Reported measurements

composition, source, Young's modulus [GPa]
Nb (1273 K), lab-measured, 104
"Al2O3 (ceramic, sintered engineering ceramic, bending, 298 K)", lab-measured, 380
Cd, lab-measured, 68.3
TiB2 (polycrystal), lab-measured, 569
Fe (bcc), lab-measured, 210
"SiC (ceramic, dense grade, about 5% porosity)", lab-measured, 470
"Al5BO9 (ceramic, 99% dense)", lab-measured, 214
"SrFe12O19 (ceramic, 296 K)", lab-measured, 180
"Ag (polycrystal, commercially pure, fine-grained, 298 K)", lab-measured, 82.7
"Fe0.76Al0.24 (13 Al : 87 Fe, taken as weight percent)", lab-measured, 150
"Au (polycrystal, 99.99% pure)", lab-measured, 74.4
Co, lab-measured, 200